Experimental results

Researchers measured Cu (electrolytically polished) and found that its Vickers hardness is 40 kgf/mm².

Researchers measured Pt0.9460Ga0.0540 (polycrystal, solution treated and water quenched) and found that its Vickers hardness is 141 kgf/mm².

When Al2O3 (film, plasma-sprayed coating, 5.7% porosity) is measured, the Vickers hardness is 940 kgf/mm².

When ZnS (blende) is measured, the Vickers hardness is 198 kgf/mm².

When CrSi2 (HV 0.10 (100 gf load)) is measured, the Vickers hardness is 1150 kgf/mm².

Researchers measured TaC (Fm-3m, NaCl type) and found that its Vickers hardness is 1599 kgf/mm².

Researchers measured Al2O3 (film, detonation-gun-sprayed coating, slight porosity, 0.2 kgf load) and found that its Vickers hardness is 1020 kgf/mm².

Researchers measured MoSi2 and found that its Vickers hardness is 876.92 kgf/mm².

When Pd76Cu7Si17 (amorphous, film) is measured, the Vickers hardness is 515 kgf/mm².

When Ni0.757Fe0.23W0.013 (film, nanocrystalline, electrodeposited at 0.1 A/cm2) is measured, the Vickers hardness is 563 kgf/mm².

Researchers measured VSi2 (HV 0.10 (100 gf load)) and found that its Vickers hardness is 1090 kgf/mm².

Researchers measured NbN (HV 0.05 (50 gf load)) and found that its Vickers hardness is 1400 kgf/mm².

Researchers measured W2C and found that its Vickers hardness is 2400 kgf/mm².

When Pt (polycrystal, annealed, 298 K) is measured, the Vickers hardness is 40 kgf/mm².

Researchers measured Ir (soft condition) and found that its Vickers hardness is 220 kgf/mm².

Researchers measured Mo0.407Ta0.593 (411 K) and found that its Vickers hardness is 400 kgf/mm².

When PdHg (P4/mmm, potarite, 100 g load) is measured, the Vickers hardness is 132 kgf/mm².

Researchers measured TiC (Fm-3m, rocksalt, 1073 K) and found that its Vickers hardness is 450 kgf/mm².

Researchers measured Al85Ce5Ni10 (amorphous) and found that its Vickers hardness is 320 kgf/mm².

When YB6 is measured, the Vickers hardness is 3260 kgf/mm².

Researchers measured Pt0.9367Co0.0633 (polycrystal, solution treated and water quenched) and found that its Vickers hardness is 97 kgf/mm².

Researchers measured Fe3C (cementite, approximate value) and found that its Vickers hardness is 800 kgf/mm².

When TaBe12 (ceramic, 298 K) is measured, the Vickers hardness is 720 kgf/mm².

When Pb (approximate) is measured, the Vickers hardness is 4 kgf/mm².

Researchers measured Np and found that its Vickers hardness is 346 kgf/mm².

Researchers measured Cr3C2 (Pnma, tongbaite, 50 g load) and found that its Vickers hardness is 1931 kgf/mm².

Researchers measured MgAl2O4 (ceramic, spinel, dense, 0.1 kgf load) and found that its Vickers hardness is 1500 kgf/mm².

Researchers measured Cu2SnS3 (P1, mohite, 20 g load) and found that its Vickers hardness is 179 kgf/mm².

Researchers measured VN (film, fcc) and found that its Vickers hardness is 1500 kgf/mm².

When Co (293 K) is measured, the Vickers hardness is 225 kgf/mm².

Researchers measured NaFeS2(H2O)2 (C2/c, erdite, average, 15 g load) and found that its Vickers hardness is 39 kgf/mm².

When Rh (573 K) is measured, the Vickers hardness is 108 kgf/mm².